{"formula": "Ga2O3 (at 980 nm, lower of two values)", "source": "experimental", "refractive index": 1.84}
{"formula": "CdTe (F-43m, sphalerite, far infrared, below TO phonon (static), 298 K)", "source": "experimental", "refractive index": 3.32}
{"formula": "InN", "source": "experimental", "refractive index": 2.9}
{"formula": "CaAl2Si2O8 (P-1, at 589 nm, anorthite, least principal value)", "source": "experimental", "refractive index": 1.5756}
{"formula": "MgF2 (film, at 500 nm, approximate value)", "source": "experimental", "refractive index": 1.38}
{"formula": "ZnS (near the band gap, on its long-wavelength side, 300 K)", "source": "experimental", "refractive index": 2.4}
{"formula": "BaAl3(PO4)(PO3OH)(OH)6 (Cm, at 589 nm, gorceixite, natural mineral, optically uniaxial, in the basal plane)", "source": "experimental", "refractive index": 1.618}
{"formula": "AgAsS2 (at 589 nm, biaxial form, middle principal value)", "source": "experimental", "refractive index": 2.58}